Measured properties

formula, source, band gap [eV]
AgI (0 K), measured, 3.02